Experimental results

formula	band gap (experimental) [eV]
ZnSe (F-43m, sphalerite)	2.67
S (orthorhombic)	2.5
Sn (Fd-3m, α (gray tin), zero-gap)	0.0
BaO	4.0
C (Fd-3m, diamond)	5.38
SiC (6H)	3.1
CdTe (F-43m, zincblende, direct)	1.6
GaN (film, Mg-doped p-type MBE layer, strained, photoreflectance, 4 K)	3.5
CdSiP2 (chalcopyrite, pseudodirect, lowest interband transition A, 77 K)	2.1
TaON	2.29
GaSb (F-43m, sphalerite, 298 K)	0.73
C (amorphous, film, ta-C, 80-88% sp3, hydrogen-free)	2.5
P (black phosphorus, direct, bulk)	0.31
MoSe2 (2H, bulk, indirect)	1.1
CdSe (bulk)	1.7
SiC (4H)	3.3
P (monolayer, black phosphorus (phosphorene), direct, quasi-particle gap of monolayer, photoluminescence excitation spectroscopy, 298 K)	2.2
CdTe (cubic (Td), direct)	1.6
CdTe (F-43m, zinc blende)	1.47
SnTe (direct, 300 K)	0.18
LiNbO3	3.9
Al2Te3 (defect wurtzite, 300 K)	2.2
Ru2Ge3 (P-4c2, tetragonal (high-temperature), high-temperature phase, from resistivity, resistivity vs temperature)	0.34
CuPbAsS3 (orthorhombic)	1.31